Reported measurements

[measured] Cr7C3 (P63mc, Cr7C3 type, hexagonal): density = 7 g/cm³
[measured] Ca1.5Nd0.5MnO4 (orthorhombic, calculated from lattice constants): density = 4.9 g/cm³
[measured] Pb2UO2(CO3)3 (widenmannite): density = 6.9 g/cm³
[measured] ErAl3: density = 5.5 g/cm³
[measured] Ni0.647Fe0.335Mo0.018 (3Mo-65Ni-Fe wt%): density = 8.5 g/cm³
[measured] NiF2: density = 4.7 g/cm³
[measured] Al(SO4)(OH)(H2O)3 (P-1, riotintoite): density = 2.1 g/cm³
[measured] MnO (298 K): density = 5.5 g/cm³
[measured] MnCO3 (R-3c, rhodochrosite, specific gravity, pure): density = 3.7 g/cm³
[measured] K2Ca(SO4)2(H2O) (syngenite): density = 2.6 g/cm³
[measured] NaIO3 (293 K): density = 4.2 g/cm³
[measured] Cu5FeS4 (bornite): density = 5.1 g/cm³
[measured] Bi12SiO20 (sillenite): density = 9.2 g/cm³
[measured] CuSO4(H2O)3 (Cc, bonattite): density = 2.7 g/cm³
[measured] NaFe3(SO4)2(OH)6 (R3m, natrojarosite, natural mineral sample): density = 3.2 g/cm³
[measured] CdSiO3 (P21/c): density = 4.9 g/cm³